Reported measurements

[measured] Cu (labelled hard-drawn, 293 K): resistivity = 1.7 μΩ cm
[measured] WC (hexagonal): resistivity = 17 μΩ cm
[measured] Fe0.757Si0.142Al0.074Ni0.027: resistivity = 100 μΩ cm
[measured] Mg (along c, 300 K): resistivity = 3.9 μΩ cm